Q: What diffusion prefactor D0 has been measured for Si (for Li)?
A: 0.0019 cm²/s.

Task: give the experimental result for Ge (effective, interstitial-controlled dissociative mode, intrinsic, for Cu).
Answer: diffusion prefactor D0 7.8e-05 cm²/s

Q: What diffusion prefactor D0 has been measured for Cu (for Fe, 973 to 1348 K)?
A: 1.4 cm²/s.

Q: What diffusion prefactor D0 has been measured for Fe (Fm-3m, γ, fcc, interstitial impurity, for C)?
A: 0.67 cm²/s.

Task: give the experimental result for Ni0.555Al0.445 (δ, for Co, 1323 to 1623 K).
Answer: diffusion prefactor D0 0.0072 cm²/s

Task: give the experimental result for Ti (for Ag, 1213 to 1863 K).
Answer: diffusion prefactor D0 0.003 cm²/s

Task: give the experimental result for Sn (tetragonal, for Ag, along c).
Answer: diffusion prefactor D0 0.0071 cm²/s

Q: What diffusion prefactor D0 has been measured for Sn (polycrystal, for Fe, 387 to 462 K)?
A: 0.00048 cm²/s.

Q: What diffusion prefactor D0 has been measured for Mo (for H, 500 to 1100 K)?
A: 0.0004 cm²/s.

Q: What diffusion prefactor D0 has been measured for Ar (solid, for Ar)?
A: 350 cm²/s.

Q: What diffusion prefactor D0 has been measured for Ni (chemical diffusion, 0-4 at% Mn, for Mn, 1373 to 1573 K)?
A: 7.5 cm²/s.

Q: What diffusion prefactor D0 has been measured for Zr0.9774Nb0.0226 (for Nb, 1173 to 1433 K)?
A: 0.00163 cm²/s.

Task: give the experimental result for Co (paramagnetic, Curie point to 1300 C, for Zn).
Answer: diffusion prefactor D0 0.08 cm²/s

Q: What diffusion prefactor D0 has been measured for Mo0.12U0.88 (γ, chemical interdiffusion, for Mo)?
A: 3.2 cm²/s.

Q: What diffusion prefactor D0 has been measured for CdO (oxygen pressure 1 atm, for O, 903 to 1128 K)?
A: 3800000 cm²/s.

Task: give the experimental result for LiAl11O17 (P63/mmc, β-alumina, for Li, in the basal plane, 473 to 673 K).
Answer: diffusion prefactor D0 0.00145 cm²/s